Measured properties

Task: give the experimental result for Mn (β, 273 K).
Answer: resistivity 90.9 μΩ cm

Task: give the experimental result for Pu (P21/m, α, monoclinic, 293 K).
Answer: resistivity 145 μΩ cm

Task: give the experimental result for MoSi2 (ceramic, 99.6% dense, spark plasma sintered, 298 K).
Answer: resistivity 16.8 μΩ cm

Q: What resistivity has been measured for Na (293 K)?
A: 4.873 μΩ cm.

Task: give the experimental result for Sn (conductivity, low frequency, 298 K).
Answer: resistivity 11.5 μΩ cm

Task: give the experimental result for Os (in the basal plane, 1000 K).
Answer: resistivity 42.8 μΩ cm

Q: What resistivity has been measured for Al (bulk metal)?
A: 2.65 μΩ cm.

Task: give the experimental result for TiN (conductivity, 298 K).
Answer: resistivity 21.7 μΩ cm